formula & method & refractive index \\
\hline
Pb2(SO4)O (at 589 nm, lanarkite, greatest principal value) & experiment & 2.036 \\
CaO (at 589 nm, cubic, free lime in cement clinker) & experiment & 1.837 \\
Mn2(AsO4)(OH) (at 589 nm, sarkinite, greatest principal value) & experiment & 1.802 \\
BaAl2Si2O8 (at 589 nm, paracelsian, greatest principal value) & experiment & 1.5869 \\
K2SO4 (at 589 nm) & experiment & 1.495 \\
Be2(BO3)(OH) (Pbca, at 589 nm, hambergite, greatest principal value) & experiment & 1.617 \\
Rh (at 1550 nm) & experiment & 3.63 \\
HfO2 (film, at 633 nm, ion-beam sputtered, substrate at 120 C, 650 V, 450 mA) & experiment & 1.9736 \\
K3.676Na0.286Ca0.099Al4.254Fe0.014Si11.759O32 (at 589 nm, orthoclase, natural mineral, middle principal value) & experiment & 1.523 \\
S (at 589 nm, α, orthorhombic, least principal value) & experiment & 1.96 \\
Cu2O (extrapolated to infinite wavelength) & experiment & 2.557 \\
EuSe (Fm-3m, at the 4f-5d absorption edge) & experiment & 2.43 \\
SiO2 (at 589 nm, tridymite, orthorhombic, mean index) & experiment & 1.48 \\
Ge (film, at 2000 nm, substrate at 30 C) & experiment & 4.4 \\
CaMg2Cl6(H2O)12 (at 589 nm, tachyhydrite, single value) & experiment & 1.52 \\
TlNO3 (at 589 nm, orthorhombic, least principal value) & experiment & 1.817 \\
BaSi2O5(H2O)3 (at 589 nm, krauskopfite, middle principal value) & experiment & 1.587 \\
SiO2 (at 627.8 nm, quartz, absolute index (relative to vacuum), in the basal plane, 133 K) & experiment & 1.5434 \\
GaN (P63mc, film, at 400 nm, wurtzite, in the basal plane) & experiment & 2.58 \\
NH4H2PO4 (at 600 nm, along c) & experiment & 1.478 \\
CaMg0.82Fe0.18(CO3)2 (R-3, at 535 nm, dolomite, in the basal plane) & experiment & 1.7031 \\
NaCa2Al5Si5O20(H2O)6 (at 589 nm, thomsonite, least principal value) & experiment & 1.529 \\
KBr (at 30000 nm) & experiment & 1.44 \\
Si (infrared transparent region) & experiment & 3.455 \\
(NH4)2SnCl6 (at 589 nm) & experiment & 1.678 \\
NaCl (at 1060 nm, 298 K) & experiment & 1.5 \\
ZnO (at 400 nm, in the basal plane) & experiment & 2.22 \\
NaF (film, evaporated, visible range) & experiment & 1.34 \\
CaB3O3(OH)5(H2O)4 (at 589 nm, inyoite, least principal value) & experiment & 1.495 \\
LiNb0.08Ta0.92O3 (at 800 nm, in the basal plane, 293 K) & experiment & 2.1643 \\
AgCl & experiment & 2 \\
SrTiO3 (approximate, over main infrared transmission range) & experiment & 2.2 \\